Measured properties

composition & method & static permittivity \\
\hline
AlN (P63mc, wurtzite) & experiment & 9.1 \\
SmZrTaO6 (ceramic, at microwave frequency) & experiment & 21.2 \\
SrTiO3 (at 7.2 GHz, 297 K) & experiment & 318 \\
HfO2 (film, approximate, gate dielectric layer) & experiment & 20 \\
PbTiO3 (film, perovskite, at 1 kHz, 0.75 um sol-gel polycrystalline film on BaPbO3, partly (101) oriented, 293 K) & experiment & 310 \\
SnO2 (film, RF sputtered film, 14% loss) & experiment & 20 \\
Li2MoO4 (ceramic, at microwave frequency) & experiment & 5.5 \\
Ba2Ti9O20 (ceramic, approximate, microwave dielectric) & experiment & 40 \\
Ag2SO4(NH3)4 (P-421c, along c, 293 K) & experiment & 5.29 \\
BaZrO3 (ceramic, microwave) & experiment & 35 \\
Al2O3 (amorphous, ac value, vitreous oxide) & experiment & 9.8 \\
C (Fd-3m, polycrystal, diamond, CVD, at 145 GHz, 298 K) & experiment & 5.67 \\
BaNb2O6 (ceramic, orthorhombic, at microwave frequency) & experiment & 30 \\
SiO2 (quartz, Y-cut, free, along Y axis) & experiment & 4.6 \\
TiO2 (P42/mnm, rutile, at 5.5 GHz, in the basal plane, 299 K) & experiment & 85.7 \\
GaSb (300 K) & experiment & 15.7 \\
Na0.49K0.49Ba0.02Nb0.98Sn0.0004Ti0.0196O3 (ceramic, 92.2% dense) & experiment & 365 \\
Ca0.66La0.34Ti0.66Al0.34O3 (ceramic, at microwave frequency) & experiment & 44 \\
HfO2 (amorphous, film) & experiment & 16 \\
NH4H2PO4 (tetragonal, unclamped, along c) & experiment & 15.4 \\
Mg2SiO4 (ceramic, forsterite, technical ceramic, at 1 MHz) & experiment & 6.2 \\
Pb(Mg0.3333Nb0.6667)0.375Zr0.255Ti0.37O3 (ceramic, poled ceramic, constant stress, along poling axis, along c) & experiment & 2137 \\
SrS (Fm-3m, rock salt) & experiment & 9.4 \\
Ba(Ni0.5W0.5)O3 (ceramic, microwave frequency) & experiment & 18 \\